By experiment, one obtains for CsCl a Schottky defect formation energy of 1.9 eV.
By experiment, one obtains for LiBr a Schottky defect formation energy of 1.8 eV.
Measurements on LiCl (vacancy pair) yield a Schottky defect formation energy of 2.12 eV.
By experiment, one obtains for NaCl (tabulated as vacancy formation enthalpy) a Schottky defect formation energy of 2.5 eV.
Measurements on CsBr (Pm-3m, CsCl type, per Schottky pair) yield a Schottky defect formation energy of 2 eV.
Measurements on CsBr (593 to 823 K) yield a Schottky defect formation energy of 2 eV.
By experiment, one obtains for KBr (713 to 953 K) a Schottky defect formation energy of 2.53 eV.
By experiment, one obtains for LiBr (per vacancy pair) a Schottky defect formation energy of 1.8 eV.
By experiment, one obtains for KSCN (high-temperature phase) a Schottky defect formation energy of 1.8 eV.
Measurements on NaI yield a Schottky defect formation energy of 1.84 eV.
Measurements on KCl (analysis with Debye-Hückel (Lidiard) corrections) yield a Schottky defect formation energy of 2.49 eV.
Measurements on KCl yield a Schottky defect formation energy of 2.54 eV.
Measurements on KCl (from doped material) yield a Schottky defect formation energy of 2.52 eV.
Measurements on PbCl2 yield a Schottky defect formation energy of 1.56 eV.